Reported measurements

Task: give the experimental result for UGe3.
Answer: melting point 1450 °C

Q: What melting point has been measured for TiB (orthorhombic)?
A: 2230 °C.

Q: What melting point has been measured for SO2(NH2)2?
A: 93 °C.

Task: give the experimental result for Ni3Ti (eta, hexagonal).
Answer: melting point 1395 °C

Task: give the experimental result for Na1.875K1.125B3O6 (melting minimum of the solid solution series).
Answer: melting point 836 °C

Q: What melting point has been measured for Si (approximate)?
A: 1400 °C.

Q: What melting point has been measured for Ti (bcc (β))?
A: 1670 °C.

Task: give the experimental result for LaCu2.
Answer: melting point 834 °C

Q: What melting point has been measured for EuY2S4 (Pnma, CaFe2O4 type)?
A: 1600 °C.

Task: give the experimental result for Ag2I(NO3).
Answer: melting point 109 °C

Task: give the experimental result for Mg(NO3)2(H2O)6 (hydrate loses water, 6 to 4).
Answer: melting point 90 °C

Task: give the experimental result for MoOCl3 (monoclinic).
Answer: melting point 297 °C

Q: What melting point has been measured for AlB12 (α)?
A: 2070 °C.

Task: give the experimental result for SnCl2.
Answer: melting point 247.2 °C

Q: What melting point has been measured for Ca4LaF11?
A: 1460 °C.

Task: give the experimental result for Ru (hexagonal).
Answer: melting point 2310 °C

Task: give the experimental result for U0.8Pu0.2O1.97.
Answer: melting point 2768 °C

Task: give the experimental result for CuAlP2Se6 (trigonal, incongruent).
Answer: melting point 537 °C

Q: What melting point has been measured for KCl?
A: 778 °C.

Q: What melting point has been measured for Cu(NO3)2(H2O)3?
A: 115 °C.

Q: What melting point has been measured for PmF3?
A: 1338 °C.

Task: give the experimental result for BCl3.
Answer: melting point -107.3 °C

Q: What melting point has been measured for Al18B4O33 (incongruent)?
A: 1950 °C.

Q: What melting point has been measured for Lu (P63/mmc, hcp)?
A: 1663 °C.